| formula | vacancy migration energy [kJ/mol], lab-measured |
|---|---|
| La0.9Sr0.1FeO3 (oxygen-deficient, activation energy of vacancy diffusion, for O) | 79 |
| CsCl (for Cs) | 60 |
| NaCl (migration enthalpy from extrinsic-region slope, approximate, for Na) | 74 |
| NaBr (approximate, cation vacancy, for Na) | 84 |
| CsCl (for Cs) | 61 |
| NaBr (for Na) | 84 |
| CsCl (for Cl) | 34 |
| NaBr (approximate, for Na) | 84 |